Experimental results

| composition | core-level binding energy [eV], experimental |
|---|---|
| MgO (1s, C 1s set at 284.9 eV, for O) | 531.2 |